Laboratory data

Q: What Curie temperature has been measured for Fe0.72Pt0.28 (Pm-3m, ordered L1_2)?
A: 505 K.

Task: give the experimental result for La0.75Sr0.25MnO3 (perovskite).
Answer: Curie temperature 353 K

Q: What Curie temperature has been measured for Pd0.99Fe0.01 (polycrystal)?
A: 37.3 K.

Task: give the experimental result for La(Fe0.94Co0.06)11.83Al1.17 (Fm-3c, NaZn13 type).
Answer: Curie temperature 273 K

Q: What Curie temperature has been measured for La0.67Mg0.33MnO3?
A: 96 K.

Q: What Curie temperature has been measured for CrBr3 (R-3, BiI3 type)?
A: 32.5 K.

Q: What Curie temperature has been measured for YFe0.8Mn0.2O3 (weak ferromagnet (canted antiferromagnet))?
A: 535 K.

Q: What Curie temperature has been measured for MnCoGe (Pnma, TiNiSi type, martensite)?
A: 355 K.

Task: give the experimental result for MnSi (film, helical magnet, 150 nm thick film).
Answer: Curie temperature 34 K

Task: give the experimental result for Nd1.3Cd.
Answer: Curie temperature 105 K

Q: What Curie temperature has been measured for Zn0.93Mn0.07O (film, RF sputtered on [0001] sapphire)?
A: 70 K.

Q: What Curie temperature has been measured for Zr0.9Hf0.1Zn2?
A: 10.2 K.

Task: give the experimental result for La0.85Ba0.15Fe0.10Mn0.90O3 (perovskite, at 0.05 T).
Answer: Curie temperature 185 K

Q: What Curie temperature has been measured for CrTe?
A: 336 K.

Q: What Curie temperature has been measured for ErFeAl (P63/mmc, MgZn2 type)?
A: 56 K.

Q: What Curie temperature has been measured for Y2Fe17H2.7?
A: 475 K.